Values from experiment

NiZn0.5FeTi0.5O4 (spinel) was studied experimentally, and its Curie temperature equals 225 °C.

As measured, YCo5 is found to have a Curie temperature of 630 °C.

As measured, BaFe12O19 (ceramic, isotropic magnet) is found to have a Curie temperature of 450 °C.

Ni0.96Co0.04 was studied experimentally, and its Curie temperature equals 410 °C.

As measured, Mn0.58Zn0.42Fe2O4 (ceramic, spinel) is found to have a Curie temperature of 150 °C.

Fe0.6Al0.25Cr0.15 (Fm-3m, D03, approximate value, annealed at 480 C) was studied experimentally, and its Curie temperature equals 150 °C.

As measured, NiFeAlO4 is found to have a Curie temperature of 198 °C.

Fe (high purity, 0.05% impurity) was studied experimentally, and its Curie temperature equals 770 °C.

As measured, Mn0.74Zn0.44Fe1.82O4.01 is found to have a Curie temperature of 71.2 °C.

As measured, Lu2Co17 is found to have a Curie temperature of 940 °C.

Fe0.512Ni0.488 (50Ni-Fe wt%) was studied experimentally, and its Curie temperature equals 500 °C.

Li0.4Fe2.4Zn0.2O4 (powder, heating at 50 C/min in about 5 Oe) was studied experimentally, and its Curie temperature equals 476.2 °C.

FeOOH (goethite (α), weak ferromagnetism of an antiferromagnet) was studied experimentally, and its Curie temperature equals 120 °C.

Fe5Si3 was studied experimentally, and its Curie temperature equals 120 °C.

Eu3Fe5O12 (garnet) was studied experimentally, and its Curie temperature equals 293 °C.

Co (fcc) was studied experimentally, and its Curie temperature equals 1120 °C.